Values from experiment

Experiment gives Na5Al3F14 (incongruent) a melting point of 725 °C.

Experiments find that MnO (manganosite) has a melting point of 1850 °C.

Experiment gives CaCN2 (hexagonal) a melting point of 1300 °C.

Experiments find that SbI3 has a melting point of 176 °C.